compound	reflectance (experimental) [%]
Rh (film, at 400 nm, fresh vacuum-deposited surface)	77.6
Mn (at 668 nm)	64.5
Ni (at 9000 nm, electrolytic, polished)	95.6
Ni (at 650 nm, polished mirror)	65.9
Ag3SbS3 (pyrargyrite, white light, in air, polished section)	31
Fe (at 1000 nm)	65
Rh (film, at 10000 nm, fresh vacuum-deposited surface)	96
NiSbS (at 589 nm, ullmannite)	44.5
CuBiS2 (at 470 nm, emplectite, lower value of bireflectant pair, read from dispersion curve)	35
Au (film, at 400 nm, freshly evaporated mirror coating)	38.7
Al (film, at 1500 nm, fresh vacuum-deposited surface)	96.8
Al (film, at 8000 nm)	98.7